{"formula": "LiVGe2O6 (monoclinic pyroxene)", "source": "measured", "magnetic order": "antiferromagnetic"}
{"formula": "Fe2O3 (Ia-3, beta, bixbyite)", "source": "measured", "magnetic order": "antiferromagnetic"}
{"formula": "Ba3NiSb2O9 (P63/mmc, hexagonal BaTiO3 structure)", "source": "measured", "magnetic order": "antiferromagnetic"}
{"formula": "Ni3Mn (Pm-3m, Cu3Au type, ordered state)", "source": "measured", "magnetic order": "ferromagnetic"}
{"formula": "FeOOH (α (goethite), canted spins, weak net moment)", "source": "measured", "magnetic order": "antiferromagnetic"}
{"formula": "MnNiGe (Pnma, TiNiSi type, helical)", "source": "measured", "magnetic order": "antiferromagnetic"}
{"formula": "Co(S0.9Se0.1)2 (Pa-3, pyrite)", "source": "measured", "magnetic order": "ferromagnetic"}
{"formula": "CaTi0.20Fe0.80O2.60", "source": "measured", "magnetic order": "antiferromagnetic"}